Values from experiment

## Mo
Measured results
work function: 4.24 eV

## U
Measured results
work function: 3.43 eV

## Si ((111) face, n-type, 1 ohm cm, 7x7 reconstructed, 298 K)
Measured results
work function: 5.05 eV

## Ag (solid)
Measured results
work function: 4.06 eV

## Pb (average over several experimental determinations)
Measured results
work function: 4 eV

## Gd (film, polycrystalline)
Measured results
work function: 3.1 eV

## C (mean of literature values)
Measured results
work function: 4.39 eV

## Fe (average of reported values)
Measured results
work function: 4.44 eV

## W ((110) face, clean metal)
Measured results
work function: 5.1 eV

## Cu (mean of scattered literature measurements)
Measured results
work function: 4.47 eV

## Pt (polycrystal)
Measured results
work function: 5.32 eV

## ZnO ((000-1) face, O-terminated, low temperature, flat band)
Measured results
work function: 4.35 eV

## SiO2 (effective work function, 2000 K)
Measured results
work function: 5 eV

## Nb (film, polycrystalline)
Measured results
work function: 4.3 eV

## K (Im-3m, bcc)
Measured results
work function: 2.15 eV

## Sr (Fm-3m, fcc)
Measured results
work function: 2.74 eV

## BaO
Measured results
work function: 1.5 eV

## W ((124) face)
Measured results
work function: 4.35 eV

## GaAs
Measured results
work function: 4.7 eV

## ZrSi2 (approximate mid-value of reported values)
Measured results
work function: 3.9 eV

## Pb
Measured results
work function: 4.14 eV

## Ga
Measured results
work function: 4.45 eV

## Ba
Measured results
work function: 2.3 eV

## Ag (average of reported values)
Measured results
work function: 4.46 eV

## TiN (capacitor top electrode material)
Measured results
work function: 4.95 eV

## MoSe2 (film, exfoliated trilayer on graphene/SiC, in ambient air, n-type)
Measured results
work function: 4.37 eV

## W2C (polycrystal, carburised W wire, phase presumed W2C, Richardson constant A = 0.35 A/cm2/K2)
Measured results
work function: 3.85 eV

## Mo
Measured results
work function: 4.29 eV

## Cr (zero-temperature intercept of linear fit in T)
Measured results
work function: 4.58 eV

## Pd (Fm-3m, polycrystal, fcc)
Measured results
work function: 5.55 eV

## LaB6 (polycrystal, Richardson work function, 94 to 99% dense, 1800 to 2073 K)
Measured results
work function: 2.7 eV

## TiO2 ((110) face, stoichiometric surface restored by re-annealing in air)
Measured results
work function: 4.83 eV